Values from experiment

compound, source, resistivity [μΩ cm]
"Ag (annealed, 293 K)", experimental, 1.63
"K (Im-3m, bcc)", experimental, 6.64
"Ta (film, β, sputtered film, approximate)", experimental, 180
Cd (291 K), experimental, 7.51
Al (fcc), experimental, 2.845
Ta (773 K), experimental, 32
Cu0.140Au0.860 (300 K), experimental, 7.46
"W (ideally pure, 150 K)", experimental, 2.11
"TiN (bulk, approximate)", experimental, 25
"Au (printed as conductivity, 273 K)", experimental, 2.04
Cu (293 K), experimental, 1.79
"Re (P63/mmc, hcp, 293 K)", experimental, 19